Reported measurements

[measured] Bi2Sr2Ca2Cu3O10 (film, 2223, zero resistance, post-annealed at 810 C for 1 h): superconducting temperature = 82 K
[measured] FeSe0.5Te0.5 (P4/nmm, bulk superconductivity, unspecified excess Fe (Fe1+y)): superconducting temperature = 14 K
[measured] YMo6S8 (R-3, Chevrel phase, rhombohedral): superconducting temperature = 2.3 K
[measured] YBa2Cu3O7 (Pmmm, 123, maximum Tc; O7-delta): superconducting temperature = 93 K